Table 9. Band gap of some solids
Material	E_g (eV)
ZnAl₂Se₄	3.5
RbSmGeSe₄	2.2